URu4B4 is a metallic conductor, and has no energy gap.

It takes around 2.3 eV to lift an electron across the energy gap of uranium trioxide (UO3).